Experimental results

Ca9CdF2(PO4)6 (P63/m, H5_7 type) was studied experimentally, and its unit cell equals a = 9.38 Å, c = 6.89 Å.

As measured, Na4ClSi9Al3O24 (I4/m, marialite) is found to have a unit cell of a = 12.11 Å, c = 7.56 Å.

As measured, W2CoB2 (W2CoB2 type) is found to have a unit cell of a = 7.08 Å, b = 4.56 Å, c = 3.18 Å.

EuBa2Cu3O7 (average of several reports) was studied experimentally, and its unit cell equals a = 3.87 Å, b = 3.88 Å, c = 11.75 Å.

As measured, Hg2F2 (I4/mmm, D3_1 type) is found to have a unit cell of a = 3.67 Å, c = 10.9 Å.

Sn0.5Pt0.5O2 (P42/mnm, powder, rutile) was studied experimentally, and its unit cell equals a = 4.63 Å, c = 3.18 Å.

W2NiB2 (W2CoB2 type) was studied experimentally, and its unit cell equals a = 7.08 Å, b = 4.56 Å, c = 3.19 Å.

As measured, RbHg(NO2)3 (Pm-3m, perovskite) is found to have a unit cell of a = 5.45 Å.

Mo2B (I4/mcm, tetragonal I4/mcm, 0 K) was studied experimentally, and its unit cell equals a = 5.55 Å, c = 4.74 Å.

As measured, In2S3 (cubic, low-temperature) is found to have a unit cell of a = 5.37 Å.

Nd (α, hexagonal) was studied experimentally, and its unit cell equals a = 3.66 Å, c = 11.8 Å.

As measured, GaSe (P63/mmc, β (GaS type), β assignment uncertain) is found to have a unit cell of c = 15.94 Å.

As measured, TiNbO4 (P42/mnm, rutile type) is found to have a unit cell of a = 4.71 Å, c = 3 Å.

SmNiO3 (orthorhombic, Pbnm setting) was studied experimentally, and its unit cell equals a = 5.33 Å, b = 5.44 Å, c = 7.57 Å.

ZrGe2 (C49) was studied experimentally, and its unit cell equals a = 3.81 Å, b = 15.04 Å, c = 3.77 Å.

Mg3Gd (Fm-3m, BiF3 type) was studied experimentally, and its unit cell equals a = 7.33 Å.

As measured, CuS is found to have a unit cell of a = 3.8 Å.

Ba2CuO2(CO3) (polycrystal, C-1201, oxygen content not determined, nominal formula) was studied experimentally, and its unit cell equals a = 4 Å, c = 7.91 Å.

As measured, Ca2Al2SiO7 (P-421m, gehlenite) is found to have a unit cell of a = 7.72 Å, c = 5.09 Å.

BeCo (Pm-3m, B2) was studied experimentally, and its unit cell equals a = 2.62 Å.

As measured, Ho3Ni11Ge4 (P63/mmc, Sc3Ni11Si4 type) is found to have a unit cell of a = 8.29 Å, c = 8.68 Å.

CsCB11H12 (P63mc, powder, α', 539 K) was studied experimentally, and its unit cell equals a = 7.4 Å, c = 12.56 Å.

As measured, DyCoO3 (GdFeO3 type, Pbnm setting) is found to have a unit cell of a = 5.17 Å, b = 5.41 Å.

CuBiSe2 (Fm-3m, disordered NaCl type) was studied experimentally, and its unit cell equals a = 5.69 Å.